Table 1. Bandgap of some solids
Material	E_g (eV)
NaH3(SeO3)2	4.95
sodium chloride (NaCl)	8.7